{"formula": "Na2ZrSi6O15(H2O)3 (at 589 nm, elpidite, least principal value)", "source": "lab-measured", "refractive index": 1.563}
{"formula": "Ca(UO2)2(PO4)2(H2O)10.5 (at 589 nm, autunite, natural mineral, water content 10-12 H2O, anomalously biaxial, middle principal value)", "source": "lab-measured", "refractive index": 1.575}
{"formula": "AlN (P63mc, wurtzite, far infrared, below TO phonon (static), 298 K)", "source": "lab-measured", "refractive index": 2.9}
{"formula": "CaCO3 (R-3c, at 200 nm, calcite, relative to air, in the basal plane, 293 K)", "source": "lab-measured", "refractive index": 1.9028}